Li2Te (CaF2 type) | experimental | unit cell a = 6.517 Å
Ga2O3 (β) | experimental | unit cell a = 12.214 Å, b = 3.037 Å, c = 5.798 Å
PdH0.6 (β, composition approximate, β phase boundary, 298 K) | experimental | unit cell a = 4.026 Å
Fe3(PO4)2(OH)2 (barbosalite) | experimental | unit cell a = 7.397 Å, b = 7.489 Å, c = 7.313 Å
FeBr2 (P-3m1, CdI2 type) | experimental | unit cell c = 6.171 Å
SiC (hexagonal) | experimental | unit cell a = 3.081 Å, c = 15.117 Å
Fe6Al3(OH)18Na(SO4)2(H2O)12 (R-3, nikischerite) | experimental | unit cell a = 9.347 Å, c = 33 Å
SrCr0.5Ta0.5O3 (perovskite, cubic or pseudocubic cell) | experimental | unit cell a = 3.94 Å